composition, source, effective paramagnetic moment [μB]
"PuCoGa5 (P4/mmm, Curie-Weiss fit with constant term, for Pu)", measured, 0.68
"UBe13 (Fm-3c, polycrystal, NaZn13 type, Curie-Weiss fit, data up to 1000 K, for U)", measured, 3.4
Pr0.6Dy0.4Al2 (average over both rare earths), measured, 7.2
"YbBa2Cu3O7 (orthorhombic 1-2-3, for Yb)", measured, 4.5